Ag5SbS4 is known to have a band gap of 1.6 eV.

LaSb2 is metallic, so its band gap is 0 eV.